- Sr6Nb4TiO18 (ceramic, at microwave frequency): static permittivity (measured) 43
- BaTiO3 (ceramic, at 1 kHz, conventional sintering): static permittivity (measured) 3088
- PbZr0.3Ti0.7O3 (film, tetragonal perovskite, at 33 Hz, sol-gel film on Pt/Ti/Si): static permittivity (measured) 380
- LiNbO3 (point group 3m, constant stress, along c): static permittivity (measured) 30
- CdS (clamped, along c): static permittivity (measured) 9.25
- SiO2 (amorphous, fused silica, at 50 Hz): static permittivity (measured) 4
- K2CrO4 (Pnma, orthorhombic): static permittivity (measured) 7.31
- TmTe (Fm-3m): static permittivity (measured) 7.2
- NaCl (rock salt): static permittivity (measured) 5.82
- CdSe (P63mc, wurtzite, in the basal plane): static permittivity (measured) 9.7
- (NH4)2BeF4 (along b, 298 K): static permittivity (measured) 10
- Ba4Nd2Ti4Ta6O30 (ceramic, tungsten bronze, at 1 MHz, 298 K): static permittivity (measured) 140